Reported measurements

Experiment gives (NH4Cl)0.841(MnCl2(H2O)2)0.159 (tetragonal, doubled superstructure cell) a unit cell of a = 15.283 Å, c = 16.072 Å. Experiments find that Ca(OH)2 (P-3m1, CdI2 type) has a unit cell of a = 3.584 Å, c = 4.896 Å.